Gd (atomisation enthalpy at 298.15 K, 298 K) | experimental | cohesive energy 397.5 kJ/mol
Pb (atomization enthalpy at 298 K, 298 K) | experimental | cohesive energy 195.1 kJ/mol
Ni (standard enthalpy of atomization at 25 C, most stable form, 298 K) | experimental | cohesive energy 424 kJ/mol
Zr (P63/mmc, hcp, standard enthalpy of atomisation) | experimental | cohesive energy 610.9 kJ/mol
Cu (standard enthalpy of atomisation) | experimental | cohesive energy 339 kJ/mol
Dy (heat of sublimation) | experimental | cohesive energy 297.9 kJ/mol
Sn (atomisation enthalpy at 298 K from standard-state element, 298 K) | experimental | cohesive energy 301.2 kJ/mol
Sn (heat of atomization) | experimental | cohesive energy 302 kJ/mol
B (enthalpy of atomization at 298 K, 298 K) | experimental | cohesive energy 565 kJ/mol
Sn (enthalpy of atomisation) | experimental | cohesive energy 304.2 kJ/mol
La (enthalpy of atomization at 25 C, 298 K) | experimental | cohesive energy 435 kJ/mol
Li (atomization enthalpy at 0 K, 0 K) | experimental | cohesive energy 158 kJ/mol
Ti (standard enthalpy of atomization, not 0 K) | experimental | cohesive energy 470 kJ/mol
C (Fd-3m, diamond, enthalpy of atomization) | experimental | cohesive energy 713 kJ/mol
Li (sublimation energy at 298 K, 298 K) | experimental | cohesive energy 160.7 kJ/mol
Ti (enthalpy of atomization) | experimental | cohesive energy 469.9 kJ/mol
Mo (heat of sublimation at 25 C, 298 K) | experimental | cohesive energy 664.5 kJ/mol
Ga (α, standard enthalpy of atomisation, 298 K) | experimental | cohesive energy 277 kJ/mol
Ne (solid, sublimation enthalpy at 0 K) | experimental | cohesive energy 1.92 kJ/mol
Pb (heat of atomization at 25 C, 298 K) | experimental | cohesive energy 195 kJ/mol
Rh (enthalpy of atomisation at 298 K, 298 K) | experimental | cohesive energy 556.5 kJ/mol
Os (enthalpy of atomization at 298.15 K, 298.15 K) | experimental | cohesive energy 791 kJ/mol
Hf (standard enthalpy of atomisation) | experimental | cohesive energy 619 kJ/mol
Mg (enthalpy of atomisation at 298 K, not 0 K, 298 K) | experimental | cohesive energy 146.4 kJ/mol
Gd (enthalpy of atomisation at 298 K, not 0 K, 298 K) | experimental | cohesive energy 397.5 kJ/mol
C (enthalpy of atomization) | experimental | cohesive energy 715 kJ/mol
Sr (enthalpy of atomisation at 298.15 K, 298 K) | experimental | cohesive energy 165 kJ/mol
SO3 (enthalpy of atomisation at 298 K, 298 K) | experimental | cohesive energy 1480.8 kJ/mol
Ni (sublimation enthalpy at 298.15 K, 298 K) | experimental | cohesive energy 422 kJ/mol
Cs (standard enthalpy of atomization at 298 K, 298 K) | experimental | cohesive energy 77 kJ/mol
Fe3O4 (atomisation enthalpy at 298 K, 298.15 K) | experimental | cohesive energy 3364 kJ/mol
Po (atomization enthalpy at 298 K, 298 K) | experimental | cohesive energy 146 kJ/mol